Experimental results

When Ho is measured, the Néel temperature is 131 K.
When BiMn2O5 is measured, the Néel temperature is 42 K.